Measured properties

[experimental] Al2(UO2)3(PO4)2(OH)6(H2O)10 (phuralumite, monoclinic): monoclinic angle β = 112.44 °